Measured properties

As measured, Pb3Si2O7 (at 589 nm, barysilite, in the basal plane) is found to have a refractive index of 2.07.